Measured properties

When Sn (superconducting state; typical value, depends on purity and specimen size, 0.6 K) is measured, the thermal conductivity is 15 W/(m K).